Experimental results

Researchers measured Pb2As2O7 (specific gravity 15/15 C, 288 K) and found that its density is 6.85 g/cm³.